Measured properties

formula, source, resistivity [μΩ cm]
Zr (273 K), measured, 42
"C (graphite, recrystallized pyrolytic graphite, type B, along c, 298 K)", measured, 44000